- Na8SO4Si6Al6O24 (at 589 nm): refractive index (experimental) 1.494